Laboratory data

composition, source, linear thermal expansion coefficient [10⁻⁶/K]
"Ti (polycrystal, commercially pure, 298 K)", measured, 9.5